For Si, the band gap is about 1.12 eV.

Cr5Si3 is a metal, with no band gap.

LaPdSi3 has no band gap: it is a metal.

BaSi2 is characterized by a band gap of about 1.3 eV.